Some typical values of the forbidden gap are 2.54 eV for Hg₇InS₆Cl₅ and 3.7 eV for InOOH.